Measured properties

TcF6 (orthorhombic, below transition at -5.3 C) | experimental | unit cell a = 9.55 Å, b = 8.74 Å, c = 5.02 Å
BaZrO3 (Pm-3m, powder, cubic perovskite, doped with 2% Eu) | experimental | unit cell a = 4.195 Å
Mg2SnS4 (orthorhombic) | experimental | unit cell b = 7.511 Å
Sm(OH)3 (hexagonal) | experimental | unit cell a = 6.35 Å, c = 3.65 Å
Lu (P63/mmc, hcp, 298 K) | experimental | unit cell a = 3.5 Å, c = 5.55 Å
CaAl2(OH)8(H2O)3.84 (P63/m, CAH10) | experimental | unit cell a = 16.387 Å, c = 8.279 Å
CuZn7(OH)13(SiO(OH)3SO4) (bechererite) | experimental | unit cell a = 8.319 Å, c = 7.377 Å
NaAl(CO3)(OH)2 (dawsonite) | experimental | unit cell a = 6.72 Å, b = 10.34 Å, c = 5.56 Å
YCo5 (degassed, hydrogen removed) | experimental | unit cell a = 4.945 Å, c = 3.958 Å
Mn5(PO3OH)2(PO4)2(H2O)4 (huréaulite) | experimental | unit cell a = 17.587 Å, b = 9.127 Å, c = 9.497 Å
KFeF4 (orthorhombic, 298 K) | experimental | unit cell c = 12.27 Å
W2Ga3 (hexagonal, synthesised at 77 kbar) | experimental | unit cell a = 3.006 Å, c = 4.738 Å
CaDy0.5Nb0.5O3 (monoclinic perovskite) | experimental | unit cell a = 4.03 Å, b = 4.03 Å, c = 4.03 Å
Sn3Co2Se3 (trigonal) | experimental | unit cell a = 12.328 Å, c = 15.127 Å
TaO2 (P42/mnm, rutile) | experimental | unit cell a = 4.71 Å, c = 3.06 Å
ZnMn2O4 (tetragonally distorted spinel, face-centred pseudo-cubic cell, 298 K) | experimental | unit cell c = 9.228 Å